Laboratory data

## ZnS
Measured results
optical gap: 3.6 eV

## TmTe (Fm-3m, optical)
Measured results
optical gap: 0.3 eV

## CsTaWO6 (powder, defect pyrochlore, undoped)
Measured results
optical gap: 3.8 eV

## TaO2F (powder, diffuse reflectance)
Measured results
optical gap: 4.1 eV

## WO3
Measured results
optical gap: 2.8 eV

## TiO2 (P42/mnm, powder, rutile, Fermi-Dirac fit of absorption edge, high purity, diffuse reflectance spectroscopy, 298 K)
Measured results
optical gap: 3.0 eV

## As2Te3 (amorphous, Tauc extrapolation, quadratic law, optical absorption, 298 K)
Measured results
optical gap: 0.8 eV

## TiO2 (P42/mnm, rutile, bulk)
Measured results
optical gap: 3.0 eV

## CN0.4 (amorphous, film, ion-beam deposited at 200 eV, ellipsometry, 298 K)
Measured results
optical gap: 0.8 eV

## ZrO2 (film, tetragonal, optical transmission)
Measured results
optical gap: 5.7 eV

## P (black phosphorus (phosphorene), four layers thick, from PL peak position, photoluminescence)
Measured results
optical gap: 0.8 eV

## Ti0.991V0.009O2 (I41/amd, powder, anatase, 0.9 at% V-doped, nominal, UV-Vis diffuse reflectance)
Measured results
optical gap: 2.4 eV

## CeRu4Sb12 (charge hybridization gap, metallic conduction, low temperature, optical conductivity)
Measured results
optical gap: 0.047 eV

## SiC (amorphous, film, indirect Tauc fit, film on glass substrate, optical absorption)
Measured results
optical gap: 2.1 eV

## Ta2O5 (amorphous, film, ion-beam sputtered, as deposited, before annealing, spectrophotometry)
Measured results
optical gap: 4.1 eV

## Mg0.06Zn0.94O (P63mc, film, wurtzite, transmittance Tauc plot)
Measured results
optical gap: 3.5 eV

## WO3 (undoped photocatalyst)
Measured results
optical gap: 2.8 eV

## ZnSe (film, 170 nm thick, sputtered at 80 W, ellipsometry)
Measured results
optical gap: 2.6 eV

## SiC (R3m, 15R, exciton energy gap, free-exciton binding energy not added, low temperature)
Measured results
optical gap: 3.0 eV

## CdGeAs2 (crystalline state, optical)
Measured results
optical gap: 0.6 eV

## La2SiO5 (Pr3+ doped phosphor, diffuse reflectance)
Measured results
optical gap: 5.0 eV

## PbI2 (film, absorption edge, deposited in mesoporous TiO2, UV-vis absorption, 298 K)
Measured results
optical gap: 2.4 eV

## ZnO (film, sputtered film, 0.3 um thick, optical transmittance)
Measured results
optical gap: 3.3 eV

## TiO2 (I41/amd, film, anatase, near-band-edge transition, mixed rutile-anatase sputtered film, DLOS, 300 K)
Measured results
optical gap: 3.1 eV

## LiF (mostly optical gaps, may exceed electronic gap)
Measured results
optical gap: 12.0 eV

## CuGaS1.5Se0.5 (temperature not clearly stated, probably 77 K, absorption)
Measured results
optical gap: 2.1 eV

## CdS (approximate, 298 K)
Measured results
optical gap: 2.4 eV

## Ag2Cu2O3 (film, direct transitions assumed, nanocrystalline single-phase sputtered film, -60 V substrate bias, Tauc plot)
Measured results
optical gap: 1.9 eV

## CdTe (film, electrodeposited at 1365 mV, CdCl2 treated, UV-Vis absorption, 298 K)
Measured results
optical gap: 1.5 eV

## Fe2O3 (α)
Measured results
optical gap: 2.2 eV

## Si0.97H0.03 (amorphous, film, Tauc gap, reactively sputtered a-Si:H, 3 at.% H, transmission)
Measured results
optical gap: 1.6 eV

## Ca2Ti2O6 (film, pyrochlore, optical transmittance)
Measured results
optical gap: 3.3 eV